Measured properties

formula	refractive index (measured)
Pb2Ca7Si6O14(OH)10(SO4)2 (at 589 nm, roeblingite, greatest principal value)	1.66
BeAl2O4 (at 589 nm, chrysoberyl, greatest principal value)	1.757
CaAl2Si7O18(H2O)7 (Fmmm, at 589 nm, stellerite, middle principal value)	1.496
Ga2O3 (at 589 nm)	1.92
K2SiF6 (at 589 nm, hieratite, cubic)	1.339
PbZnSiO4 (at 589 nm, larsenite, middle principal value)	1.95
LiNbO3 (at 1300 nm, along c)	2.146
LiB3O5 (at 1100 nm, middle principal value)	1.59